[measured] S (at 589 nm, orthorhombic sulfur, middle principal value): refractive index = 2.038
[measured] LiB3O5 (at 532 nm, greatest principal value, 293 K): refractive index = 1.621
[measured] Li2SO4(H2O) (at 589 nm, monoclinic, least principal value): refractive index = 1.465
[measured] SiO2 (at 1541.4 nm, hexagonal, in the basal plane, 291 K): refractive index = 1.5278
[measured] As2S3 (amorphous, at 5000 nm): refractive index = 2.4
[measured] CuF2(H2O)2 (C2/m, at 589 nm, monoclinic, middle principal value): refractive index = 1.522
[measured] Ca2SiO4(H2O) (at 589 nm, hillebrandite, middle principal value): refractive index = 1.61
[measured] Se (at 10600 nm, trigonal (32), along c, 293 K): refractive index = 3.48
[measured] Na0.825Ca0.172K0.003Al1.172Si2.828O8 (at 589 nm, oligoclase, natural, greatest principal value): refractive index = 1.5437
[measured] MgO (at 500 nm, 298 K): refractive index = 1.745
[measured] Sb2O3 (at 589 nm, greatest principal value): refractive index = 2.36
[measured] Tm3Al5O12 (Ia-3d, at 589 nm, garnet): refractive index = 1.854
[measured] ZnS (at 532 nm, α (hexagonal), in the basal plane): refractive index = 2.396
[measured] Lu2O3: refractive index = 1.93
[measured] Ca5(PO4)2SiO4 (at 589 nm, least principal value): refractive index = 1.632
[measured] Fe5(SO4)6(OH)2(H2O)20 (at 589 nm, copiapite, middle principal value): refractive index = 1.546